Measured properties

composition & method & core-level binding energy [eV] \\
\hline
Nd (5s, for Nd) & experiment & 37.5 \\
LiNi0.5Mn1.5O4 (powder, ordered spinel, 2p3/2, Mn4+ component, made at 700 C, for Mn) & experiment & 643.2 \\
CdTeO3 (powder, O 1s, pressed powder, sputter-cleaned, some reduced to CdTe, for O) & experiment & 530.2 \\
Ag0.49Au0.51 (4f7/2, for Au) & experiment & 83.9 \\
Lu (4p1/2, for Lu) & experiment & 412 \\
Si3N4 (powder, N 1s, NSi3 component, powder calcined in air at 200 C, for N) & experiment & 397.02 \\
Ni(OH)2 (film, 2p3/2, in passive film on Ni superalloy, for Ni) & experiment & 855.9 \\
NiO (film, 2p3/2, Ni2+ component, Li-doped film annealed at 400 °C for 1 h, for Ni) & experiment & 854 \\
Tl2O (4f7/2, C1s at 285.0 eV, for Tl) & experiment & 117.6 \\
Ti (2p3/2, approximate, for Ti) & experiment & 454 \\
HgS (4f7/2, for Hg) & experiment & 101 \\
Cd (3p1/2, for Cd) & experiment & 651 \\
Cu3BiS3 (2p3/2, after surface cleaning, for Cu) & experiment & 932.23 \\
K (3p, core-level threshold, for K) & experiment & 18.3 \\
B2O3 (O 1s, average of database entries, for O) & experiment & 533.1 \\
PtAl (Pt 4f7/2, for Pt) & experiment & 71.6 \\
Pb (4f5/2, for Pb) & experiment & 141.2 \\
SeO2 (Se 3d (3/2, 5/2 unresolved), for Se) & experiment & 59.1 \\
Ni (3p, for Ni) & experiment & 67 \\
Pd0.574Ag0.426 (3p1/2, for Pd) & experiment & 559.8 \\
As (3p1/2, for As) & experiment & 147 \\
Ta2O5 (film, orthorhombic, 1s, annealed at 450 C in O2, C 1s at 285.0 eV, for O) & experiment & 530.9 \\
Ti3Al (Al 2p or 2p3/2 (not specified), metallic component, oxidised at 923 K, for Al) & experiment & 72.3 \\
Fe0.35Co0.35Ge0.30 (amorphous, film, 2p1/2, Fe0 component, for Fe) & experiment & 720.4 \\